Reported measurements

Researchers measured K4Fe(CN)6 (298 K) and found that its formation enthalpy is -594 kJ/mol. When TiBr2 (298 K) is measured, the formation enthalpy is -390.8 kJ/mol. When SiO2 (cristobalite, 298 K) is measured, the formation enthalpy is -907.8 kJ/mol. Researchers measured Al4C3 (298 K) and found that its formation enthalpy is -215 kJ/mol. Researchers measured CuSO4(H2O)3 (bonattite, 298 K) and found that its formation enthalpy is -1684.3 kJ/mol. When CeCl3(NH3)4 is measured, the formation enthalpy is -1460 kJ/mol. Researchers measured BN (298 K) and found that its formation enthalpy is -254.1 kJ/mol. When ThOBr2 (298 K) is measured, the formation enthalpy is -1058 kJ/mol.